Reported measurements

When InSb (cubic, magnitude only) is measured, the piezoelectric coefficient e14 is 0.071 C/m².

When Bi12GeO20 (I23, 300 K) is measured, the piezoelectric coefficient e14 is 0.99 C/m².

Researchers measured GaAs (F-43m, zincblende, magnitude) and found that its piezoelectric coefficient e14 is 0.16 C/m².

When GaP (300 K) is measured, the piezoelectric coefficient e14 is -0.1 C/m².

When La3Ga5SiO14 (langasite) is measured, the piezoelectric coefficient e14 is 0.12 C/m².

When SiO2 (quartz) is measured, the piezoelectric coefficient e14 is -0.04 C/m².